Reported measurements

| composition | superconducting temperature [K], experimental |
|---|---|
| KHgC8 (stage-2 graphite intercalation compound, approximate value) | 2 |